Values from experiment

| formula | defect level above the valence band [meV], experimental |
|---|---|
| GaN (film, substitutional acceptor, approximate, same in GaN:Mg and GaN:Mg:H, for Mg) | 224 |
| GaN (acceptor, approximate ionization energy, for Mg) | 230 |
| GaN (P63mc, wurtzite, acceptor, for Zn) | 340 |
| SiC (P63mc, 6H, acceptor, hexagonal-like site, for Ga) | 317 |
| ZnSe (acceptor, activation energy, for N) | 111 |
| ZnSe (film, shallow acceptor, strain-corrected, lightly doped, for N) | 111 |
| SiC (P63mc, 6H, acceptor, cubic site, for Al) | 249 |
| SiC (P63mc, 6H, acceptor, for Ga) | 320 |
| Si (deep trap, listed for charge state Fe+, for Fe) | 400 |